In the laboratory, Pb0.884Cd0.116Te (anion site, from mean-square displacements, diffraction) shows a Debye temperature of 158.1 K.

In the laboratory, KCl (from sound speed, elastic) shows a Debye temperature of 246 K.

In the laboratory, Na (polycrystal, as first cast; partly transformed to low-temperature phase; liquid-helium temperatures, calorimetric) shows a Debye temperature of 155.5 K.

According to lab measurements, Eu (Im-3m, bcc, 0 K) has a Debye temperature of 127 K.

According to lab measurements, Ba8Au6Ge40 (type-I clathrate, calorimetric) has a Debye temperature of 249 K.

In the laboratory, Cd (elastic) shows a Debye temperature of 180 K.

In the laboratory, NaCl (Fm-3m, rock salt, Hill average from single-crystal constants, elastic, 300 K) shows a Debye temperature of 306.3 K.

According to lab measurements, C (graphite) has a Debye temperature of 412 K.

According to lab measurements, KBr has a Debye temperature of 174 K.

According to lab measurements, Nb (Im-3m, bcc, from specific heat between θ/2 and θ, calorimetric) has a Debye temperature of 250 K.

According to lab measurements, HgS (extrapolated to 0 K, calorimetric) has a Debye temperature of 152 K.

According to lab measurements, Ge (approximate value) has a Debye temperature of 360 K.

According to lab measurements, Ag (from low-temperature heat capacity, calorimetric) has a Debye temperature of 229 K.

In the laboratory, Zn (low-temperature limit where available, calorimetric) shows a Debye temperature of 310 K.

According to lab measurements, Pb (approximate, fit to specific heat, calorimetric) has a Debye temperature of 88 K.

According to lab measurements, YBa2Cu3O7 (Y-123, from C/T fit for T^2 = 40-100 K2, calorimetric) has a Debye temperature of 410 K.

According to lab measurements, Ag (from low-temperature T^3 term, calorimetric) has a Debye temperature of 226 K.

According to lab measurements, Ti0.615V0.385 (β (bcc), from measured elastic constants by VRH averaging, elastic) has a Debye temperature of 340 K.

According to lab measurements, CsBr (Pm-3m, CsCl structure, Hill average of single-crystal constants, elastic, 300 K) has a Debye temperature of 136.5 K.

According to lab measurements, La1.8Sr0.2CuO4 (calorimetric) has a Debye temperature of 400 K.

According to lab measurements, CuCl (300 K) has a Debye temperature of 240 K.

According to lab measurements, Rb (elastic, 298 K) has a Debye temperature of 55 K.

In the laboratory, C8K (graphite intercalation compound, calorimetric) shows a Debye temperature of 393.5 K.

According to lab measurements, (Y2O3)0.91(ThO2)0.09 (polycrystal, cubic, elastic, 298 K) has a Debye temperature of 487.8 K.